composition, source, piezoelectric coefficient d22 [pC/N]
"Li2SO4(H2O) (Y-cut, thickness mode)", experimental, 16.3
LiNbO3 (R3c), experimental, 20.8
LiNbO3 (trigonal (3m)), experimental, 21
"Li2SO4(H2O) (Y-cut, thickness mode, magnitude)", experimental, 16
"Li2SO4(H2O) (Y-cut, thickness mode)", experimental, 16
NaLiSO4, experimental, 0.85
LiNbO3 (trigonal), experimental, 20.8